As measured, Ti (P63/mmc, hcp (α), along c, 300 K) is found to have a resistivity of 51.1 μΩ cm.
As measured, Fe (pure, annealed, approximate typical value) is found to have a resistivity of 9.7 μΩ cm.
Ti3SiC2 (312 MAX phase, 300 K) was studied experimentally, and its resistivity equals 22 μΩ cm.
As measured, Mg2Pb (Fm-3m, calcium fluoride structure, 298 K) is found to have a resistivity of 220 μΩ cm.
Cu0.994Pd0.006 (99 wt% Cu, 273 K) was studied experimentally, and its resistivity equals 2.1 μΩ cm.
TaB2 (293 K) was studied experimentally, and its resistivity equals 21 μΩ cm.
As measured, Al84V16 (icosahedral, melt-spun ribbon, minor crystalline Al-V-Si grains, 298 K) is found to have a resistivity of 77 μΩ cm.
As measured, Ho (P63/mmc, hcp, 295 K) is found to have a resistivity of 76.9 μΩ cm.
NiCo2S4 (Fd-3m, spinel, 298 K) was studied experimentally, and its resistivity equals 800 μΩ cm.
As measured, Cu0.418Pd0.582 (polycrystal, 400 K) is found to have a resistivity of 47.47 μΩ cm.
Li (Im-3m, bcc, 273 K) was studied experimentally, and its resistivity equals 8.47 μΩ cm.
As measured, Sn (ideal, residual resistivity subtracted, 250 K) is found to have a resistivity of 9.1 μΩ cm.
Ga (electrical conductivity, 298 K) was studied experimentally, and its resistivity equals 15.2 μΩ cm.
As measured, Cu0.946Ni0.054 (350 K) is found to have a resistivity of 8.22 μΩ cm.
As measured, V (bcc, 273 K) is found to have a resistivity of 18.2 μΩ cm.
As measured, Zr (100 K) is found to have a resistivity of 9.79 μΩ cm.
WSi2 (film, co-evaporated, annealed at ≤1000 C) was studied experimentally, and its resistivity equals 30 μΩ cm.
As measured, CoSi2 (high residual resistivity from defects, 298 K) is found to have a resistivity of 15 μΩ cm.
As measured, Cu3As (printed as conductivity, 298 K) is found to have a resistivity of 58.8 μΩ cm.
Cu (1179 K) was studied experimentally, and its resistivity equals 8.5 μΩ cm.
As measured, Ag0.010Pd0.990 (1 wt% Ag, 400 K) is found to have a resistivity of 15.7 μΩ cm.
As measured, Re (293 K) is found to have a resistivity of 19.32 μΩ cm.
TaSi2 (film) was studied experimentally, and its resistivity equals 40 μΩ cm.
As measured, Ni (99+% purity) is found to have a resistivity of 7 μΩ cm.
As measured, Fe (273 K) is found to have a resistivity of 8.8 μΩ cm.
As measured, Zn (P63/mmc, polycrystal, hcp, 400 K) is found to have a resistivity of 8 μΩ cm.
As measured, Rb (DC) is found to have a resistivity of 12.5 μΩ cm.
As measured, Pt0.83Rh0.17 (nominal 10% Rh by weight) is found to have a resistivity of 18.9 μΩ cm.
As measured, K (Im-3m, bcc, 295 K) is found to have a resistivity of 7.19 μΩ cm.
As measured, Fe0.51Ni0.49 (50% Ni by weight) is found to have a resistivity of 45 μΩ cm.
As measured, Pu (δ′, 735 K) is found to have a resistivity of 102.1 μΩ cm.
Al (A5L conductor grade, 333.15 K) was studied experimentally, and its resistivity equals 3.28 μΩ cm.